Experimental results

compound & method & hyperfine field [T] \\
\hline
FePO4 (P3121, α, for Fe, 4.2 K) & experiment & 51 \\
Fe3O4 (powder, magnetite, lower-field sextet, minor phase in natural hematite, for Fe, 298 K) & experiment & 46 \\
Fe2O3 (R-3c, hematite, for Fe, 298 K) & experiment & 52 \\
Fe3O4 (Fd-3m, magnetite, larger-field sextet of two, for Fe, 297 K) & experiment & 49 \\